Experiments find that UO2 (ceramic, 95% dense, 1273 K) has a thermal conductivity of 2.8 W/(m K). Experiments find that GdCa4O(BO3)3 (along Z (dielectric axis), 293 K) has a thermal conductivity of 2.06 W/(m K). Experiment gives V (600 K) a thermal conductivity of 35.7 W/(m K). Experiment gives Cu (rounded value) a thermal conductivity of 400 W/(m K). Experiments find that Ag0.4Pd0.6 (293 K) has a thermal conductivity of 29.3 W/(m K). Experiment gives BaB6 (ceramic, 293 K) a thermal conductivity of 37 W/(m K). Experiment gives CaO (cubic, 1273 K) a thermal conductivity of 7.79 W/(m K). Experiments find that Y2O3 (1273 K) has a thermal conductivity of 3 W/(m K).